Experiments find that KBr (for Ar, 290 to 570 K) has an activation energy of diffusion of 145 kJ/mol.